Values from experiment

MnI2 (CdX2 type (layered), for Mn-I) by measurement -> bond length 2.92 Å
Cr2O3 (R-3c, eskolaite, shorter of two Cr-O distances (3x), for Cr-O) by measurement -> bond length 1.97 Å
SiO2 (Cc, α-tridymite, Si11 site, mean over SiO4 tetrahedron, for Si-O) by measurement -> bond length 1.597 Å
SiO2 (Cc, α-tridymite, Si5 site, mean over SiO4 tetrahedron, for Si-O) by measurement -> bond length 1.599 Å
C (Fd-3m, diamond, for C-C) by measurement -> bond length 1.542 Å
CsBi2 (Fd-3m, MgCu2 type, for Cs-Cs) by measurement -> bond length 4.22 Å
KAgCO3 (Ibca, for Ag-O) by measurement -> bond length 2.42 Å
Cr(NH3)6HgCl5 (Fd-3c, for Cr-N) by measurement -> bond length 2.079 Å
Li3InO3 (P-3c1, shortest In-O, In(2)-O(3), for In-O) by measurement -> bond length 2.16 Å
Kr (Fm-3m, fcc, for Kr-Kr) by measurement -> bond length 4.01 Å
UO3 (Pm-3m, ReO3 type, for U-O) by measurement -> bond length 2.078 Å
BP (four-coordinate structure, for B-P) by measurement -> bond length 1.97 Å